## ZnCMn3 (cubic, ferromagnetic cubic phase, between 233 K and 380 K, for Mn)
Measured results
ordered moment: 1.6 μB